Values from experiment

- Fe (Im-3m, bcc): elastic constant C12 (experimental) 135 GPa
- Cu0.91Zn0.09 (α): elastic constant C12 (experimental) 114 GPa
- KY(WO4)2 (dielectric axes frame, X=Nm, Y=Ng, Z=Np): elastic constant C12 (experimental) 51 GPa
- Si (298 K): elastic constant C12 (experimental) 65 GPa
- Si (Fd-3m, diamond cubic, p-type, 410 ohm cm, 298 K): elastic constant C12 (experimental) 64 GPa
- Se (trigonal, 300 K): elastic constant C12 (experimental) 7.1 GPa
- InAs (F-43m, 2.4e+17 carriers per cm³, zincblende, 300 K): elastic constant C12 (experimental) 48 GPa
- RbBr (300 K): elastic constant C12 (experimental) 4.9 GPa
- Ba(NO2)2(H2O): elastic constant C12 (experimental) 28 GPa
- Sn (Fd-3m, diamond): elastic constant C12 (experimental) 29 GPa
- Tb (300 K): elastic constant C12 (experimental) 25 GPa
- CsCl (Pm-3m, CsCl type, 286 K): elastic constant C12 (experimental) 8.9 GPa
- KH2AsO4 (tetragonal): elastic constant C12 (experimental) 0.77 GPa
- Ge (adiabatic, 298 K): elastic constant C12 (experimental) 48 GPa
- CaF2: elastic constant C12 (experimental) 47 GPa
- Mg2Si (300 K): elastic constant C12 (experimental) 22 GPa
- (ZrO2)0.8448(Y2O3)0.1552 (cubic, 973 K): elastic constant C12 (experimental) 96 GPa
- Ba8Ga16Ge30 (298 K): elastic constant C12 (experimental) 39 GPa
- GaP (300 K): elastic constant C12 (experimental) 63 GPa
- Re (P63/mmc, hcp, adiabatic, 298 K): elastic constant C12 (experimental) 275 GPa
- Zn (P63/mmc, hcp, 298 K): elastic constant C12 (experimental) 34 GPa
- InAs (F-43m, zincblende): elastic constant C12 (experimental) 46 GPa
- CaSO4(H2O)2 (gypsum): elastic constant C12 (experimental) 38 GPa
- GaAs (cubic): elastic constant C12 (experimental) 54 GPa
- Mg2SiO4 (forsterite): elastic constant C12 (experimental) 65 GPa
- Na1.87Mg1.18Si4.94O12 (majorite garnet, 298 K): elastic constant C12 (experimental) 96 GPa
- PbF2 (Fm-3m, fluorite): elastic constant C12 (experimental) 47 GPa
- Au0.5Cu0.5 (Fm-3m, A1, adiabatic, 298 K): elastic constant C12 (experimental) 150 GPa
- Si (313 K): elastic constant C12 (experimental) 64 GPa
- ZnS (302 K): elastic constant C12 (experimental) 59 GPa
- Ir (300 K): elastic constant C12 (experimental) 242 GPa
- Zn (77 K): elastic constant C12 (experimental) 37 GPa